Reported measurements

formula & method & band gap [eV] \\
\hline
As (black arsenic, direct, bulk) & experiment & 0.3 \\
Ga0.04In0.96As (direct, n = 1e17 to 4e17 cm-3, optical absorption and luminescence, 300 K) & experiment & 0.4 \\